Experiments find that SiO2 (quartz) has a piezoelectric coefficient d26 of 4.6 pC/N.